Measured properties

Task: give the experimental result for Si (273 to 373 K).
Answer: heat capacity 21 J/(mol K)

Q: What heat capacity has been measured for Th4(PO4)4P2O7 (298 K)?
A: 569 J/(mol K).

Q: What heat capacity has been measured for La?
A: 29 J/(mol K).

Task: give the experimental result for LiNbO3 (R3c, congruent composition).
Answer: heat capacity 93 J/(mol K)

Q: What heat capacity has been measured for SiC?
A: 30 J/(mol K).

Task: give the experimental result for Au (fcc, room temperature or 0-100 C mean).
Answer: heat capacity 26 J/(mol K)

Task: give the experimental result for SnI4 (298 K).
Answer: heat capacity 132 J/(mol K)

Q: What heat capacity has been measured for SiO2 (cristobalite, 298 K)?
A: 44 J/(mol K).

Q: What heat capacity has been measured for Pt (solid)?
A: 26 J/(mol K).

Task: give the experimental result for Nb (mean over range, 273 to 373 K).
Answer: heat capacity 24 J/(mol K)

Q: What heat capacity has been measured for Bi (300 K)?
A: 26 J/(mol K).

Q: What heat capacity has been measured for Cu (polycrystal, tough pitch, 99.94% Cu, 0.04% O, 293 K)?
A: 24 J/(mol K).

Q: What heat capacity has been measured for NH4H2PO4 (298 K)?
A: 139 J/(mol K).

Q: What heat capacity has been measured for Pt0.442Rh0.558 (300 K)?
A: 23 J/(mol K).

Task: give the experimental result for NaF (298 K).
Answer: heat capacity 45 J/(mol K)

Task: give the experimental result for KHF2 (tetragonal, 298 K).
Answer: heat capacity 77 J/(mol K)

Q: What heat capacity has been measured for Ga2O3 (298 K)?
A: 92 J/(mol K).

Task: give the experimental result for Ru (hcp, 293 K).
Answer: heat capacity 24 J/(mol K)

Task: give the experimental result for BaCl2 (mean specific heat).
Answer: heat capacity 79 J/(mol K)

Task: give the experimental result for Mg (approximate value, 294 K).
Answer: heat capacity 24 J/(mol K)

Q: What heat capacity has been measured for Gd (298.15 K)?
A: 37 J/(mol K).

Q: What heat capacity has been measured for Co (mean over 0-100 C, 273 to 373 K)?
A: 26 J/(mol K).

Q: What heat capacity has been measured for AsI3 (R-3, D0_5, trigonal, 298 K)?
A: 106 J/(mol K).

Q: What heat capacity has been measured for MnAl2O4 (298 K)?
A: 125 J/(mol K).

Q: What heat capacity has been measured for AlN?
A: 31 J/(mol K).

Q: What heat capacity has been measured for Mg (273 to 373 K)?
A: 25 J/(mol K).

Q: What heat capacity has been measured for Fe?
A: 27 J/(mol K).

Q: What heat capacity has been measured for S (orthorhombic, 298.15 K)?
A: 23 J/(mol K).

Task: give the experimental result for Zn (293 K).
Answer: heat capacity 24 J/(mol K)

Task: give the experimental result for Cs2UO4 (298.15 K).
Answer: heat capacity 153 J/(mol K)

Task: give the experimental result for Sn (293 K).
Answer: heat capacity 26 J/(mol K)

Task: give the experimental result for As2Se3 (amorphous, glass).
Answer: heat capacity 140 J/(mol K)